Sm6Ga3.33Se14 (hexagonal Ce6Al3.33S14 type) by measurement -> unit cell a = 10.31 Å, c = 6.15 Å
TiCo2 (Fd-3m, C15) by measurement -> unit cell a = 6.73 Å
CoRbPO4 (room-temperature form, NH4LiSO4-type framework) by measurement -> unit cell a = 8.862 Å, b = 5.431 Å, c = 8.997 Å
Cu(UO2)2(PO4)2(H2O)8 (P4/nmm, metatorbernite) by measurement -> unit cell a = 6.96 Å, c = 8.62 Å
Eu5Sn3S12 (orthorhombic, alternative setting, b and c interchanged) by measurement -> unit cell a = 3.924 Å, b = 11.509 Å, c = 20.219 Å
Mo7.8V1.2NbTe0.937O28.9 (powder, M1) by measurement -> unit cell a = 21.134 Å, b = 26.658 Å, c = 4.015 Å
Al66Ti25Mn9 (Pm-3m, L1_2) by measurement -> unit cell a = 3.96 Å
CuLi2Fe(CN)6 by measurement -> unit cell a = 9.98 Å
Ca5(PO4)3F (P63/m, fluorapatite, Czochralski-grown, about 5% CaF2 deficient) by measurement -> unit cell a = 9.37 Å, c = 6.883 Å
Cu3.1Ti0.1875Sn0.9S4 (cubic) by measurement -> unit cell a = 5.432 Å
Cr0.775Mn0.225Si2 (P6222, CrSi2 type, solubility limit, 298 K) by measurement -> unit cell a = 4.412 Å, c = 6.345 Å
(NH4)0.4Fe1.05(H2O)2BP2O8(H2O)0.6 (hexagonal, first modification) by measurement -> unit cell a = 9.483 Å, c = 15.697 Å